Experimental results

Experiment gives Ba0.85Ca0.15Zr0.1Ti0.9O3 (ceramic, doped with 0.08 wt% ZnO) a piezoelectric coefficient d33 of 603 pC/N.

Experiments find that Ba0.92Ca0.08Ti0.95Zr0.05O3 (ceramic, poled ceramic) has a piezoelectric coefficient d33 of 365 pC/N.

Experiments find that K0.25Na0.75NbO3 (pseudocubic (100)-oriented crystal, along [100]) has a piezoelectric coefficient d33 of 145 pC/N.

Experiments find that PbZn0.3067Nb0.6133Ti0.08O3 (along [001], 298 K) has a piezoelectric coefficient d33 of 2070 pC/N.

Experiments find that Pb(Ni0.173In0.07Zr0.034Ti0.306Nb0.417)O3 has a piezoelectric coefficient d33 of 1200 pC/N.

Experiments find that K0.5Na0.5Ta0.05Nb0.95O3 (ceramic, undoped, 90% dense, poled at 3 kV/mm, 298 K) has a piezoelectric coefficient d33 of 89 pC/N.

Experiments find that Na0.5Bi4.5Ti4O15 (ceramic, doped with 0.375 wt% MnCO3) has a piezoelectric coefficient d33 of 28 pC/N.

Experiment gives Pb(Zn0.0667Nb0.1333Zr0.4Ti0.4)O3 (ceramic, perovskite, sintered at 1000 C, near morphotropic phase boundary) a piezoelectric coefficient d33 of 216 pC/N.

Experiment gives PbMg0.233Nb0.467Ti0.3O3 (<001>-oriented commercial crystal, Cerac., along [001]) a piezoelectric coefficient d33 of 1500 pC/N.

Experiments find that PbZr0.95Ti0.05O3 (ceramic, poled) has a piezoelectric coefficient d33 of 68 pC/N.

Experiments find that Na0.45K0.025Bi0.475Ba0.05TiO3 (ceramic, made with BaTiO3 nanowires) has a piezoelectric coefficient d33 of 192 pC/N.

Experiments find that (Pb0.94Sr0.06)(Ti0.47Zr0.53)O3 (ceramic, perovskite, poled ceramic, 298 K) has a piezoelectric coefficient d33 of 289 pC/N.